Experimental results

Researchers measured AgInS2 and found that its melting point is 850 °C.
Researchers measured Cu (fcc) and found that its melting point is 1080 °C.
Researchers measured AuCdSb (congruent) and found that its melting point is 513 °C.
When TiO2 (P42/mnm, rutile) is measured, the melting point is 1850 °C.
When SnO is measured, the melting point is 977 °C.
When Sr (γ) is measured, the melting point is 777 °C.
Researchers measured TiCl2Br2 and found that its melting point is -5.7 °C.
Researchers measured ZnSe and found that its melting point is 1520 °C.
Researchers measured CaAl2Si2O8 (anorthite, approximate) and found that its melting point is 1550 °C.
Researchers measured MoOF4 and found that its melting point is 98 °C.
Researchers measured Pb3Sb2Bi2S9 (incongruent) and found that its melting point is 685 °C.
When HfB2 (hexagonal) is measured, the melting point is 3380 °C.
Researchers measured RbCuZnS2 (tetragonal) and found that its melting point is 970 °C.
When BiSe is measured, the melting point is 605 °C.
Researchers measured IrF5 (MoF5 type) and found that its melting point is 105 °C.
Researchers measured Pr(BrO3)3(H2O)9 and found that its melting point is 56 °C.
When Sc5Sn3 is measured, the melting point is 1800 °C.
Researchers measured CaAl12O19 (incongruent) and found that its melting point is 1860 °C.
When Yb (cubic) is measured, the melting point is 824 °C.
When SnI4 is measured, the melting point is 144 °C.
Researchers measured SmF3 and found that its melting point is 1310 °C.
When HfO2 is measured, the melting point is 2840 °C.
When Al(NO3)3(H2O)9 is measured, the melting point is 72 °C.
Researchers measured RuAl (approximate) and found that its melting point is 2000 °C.
When Cs2BaCl4 is measured, the melting point is 588 °C.
When GeSe is measured, the melting point is 667 °C.
Researchers measured Cu7GeSe5I (incongruent) and found that its melting point is 820 °C.
Researchers measured CsO2 and found that its melting point is 600 °C.
Researchers measured Cr2O3 (approximate) and found that its melting point is 2300 °C.
When Mn3(PO4)2 is measured, the melting point is 1120 °C.
When KTiCl3 is measured, the melting point is 804 °C.
Researchers measured KPF6 (approximate) and found that its melting point is 575 °C.